Values from experiment

Tb (P63/mmc, hcp, 298 K) by measurement -> unit cell a = 3.6 Å, c = 5.69 Å
Nb2C (γ, hcp) by measurement -> unit cell a = 3.12 Å
Mg3N2 (Ia-3, cubic) by measurement -> unit cell a = 9.97 Å
Sn2P2Se6 (monoclinic) by measurement -> unit cell c = 11.71 Å
Cu2S (γ, orthorhombic) by measurement -> unit cell a = 11.9 Å, b = 27.28 Å, c = 13.41 Å
La6Al3.33S14 (Ce6Al3.33S14 type) by measurement -> unit cell a = 10.12 Å, c = 6.07 Å
GeTe (Fm-3m, rocksalt) by measurement -> unit cell a = 6.01 Å
MgScBO4 (warwickite) by measurement -> unit cell a = 9.49 Å, b = 9.42 Å, c = 3.22 Å
PbTe (Fm-3m, film, NaCl type, on PbTe(100), grown under laser and lamp irradiation) by measurement -> unit cell a = 6.46 Å
TiC (face-centred cubic, stoichiometric, minimum oxygen content) by measurement -> unit cell a = 4.33 Å
Pr6Mn3.33S14 (P63, Ce6Al3.33S14 type) by measurement -> unit cell a = 10 Å, c = 6.04 Å
InAlMgO4 (R-3m, (1,1)-type) by measurement -> unit cell a = 3.29 Å
KNO3 (orthorhombic) by measurement -> unit cell a = 5.4 Å, b = 9.14 Å, c = 6.41 Å
FeOOH (powder, δ) by measurement -> unit cell c = 4.53 Å
In (tetragonal, face-centred tetragonal cell) by measurement -> unit cell a = 4.59 Å, c = 4.95 Å
BaTiO3 (tetragonal) by measurement -> unit cell a = 3.98 Å, c = 4.03 Å
BaRuO3 (hexagonal) by measurement -> unit cell c = 21.54 Å
Ce3B2N4 (orthorhombic) by measurement -> unit cell c = 10.72 Å
AlSi5N7O (β) by measurement -> unit cell a = 7.62 Å
CoTe (P63/mmc, NiAs type) by measurement -> unit cell a = 3.88 Å, c = 5.37 Å
(NH4)2Mn0.8Fe0.2F5 by measurement -> unit cell a = 6.26 Å, b = 7.86 Å, c = 10.81 Å
HoCuTl (P63/mmc, CaIn2 type) by measurement -> unit cell a = 4.58 Å, c = 7.1 Å
TiS2 (hexagonal) by measurement -> unit cell a = 3.41 Å, c = 5.7 Å
Gd2NiCu (FeB type) by measurement -> unit cell a = 7.03 Å, b = 4.41 Å, c = 5.49 Å
HfP (hexagonal) by measurement -> unit cell a = 3.65 Å, c = 12.37 Å
AlPO4 (berlinite, 298 K) by measurement -> unit cell a = 4.94 Å
Al18Mg3Mn2 (Fd-3m, cubic) by measurement -> unit cell a = 14.53 Å
CaB2Si2O8 (danburite) by measurement -> unit cell a = 8.04 Å, b = 7.72 Å, c = 8.76 Å
NH4ClO4 (orthorhombic, below 240 C) by measurement -> unit cell a = 9.2 Å, b = 5.82 Å, c = 7.45 Å
SrIn2As2 (hexagonal) by measurement -> unit cell a = 4.21 Å, c = 18.07 Å
Hf4Al3 (P-6, Zr4Al3 type) by measurement -> unit cell a = 5.34 Å, c = 5.42 Å
Ti0.99787O0.00213 (P63/mmc, α (cph), dilute O solid solution, 294 K) by measurement -> unit cell a = 2.95 Å, c = 4.68 Å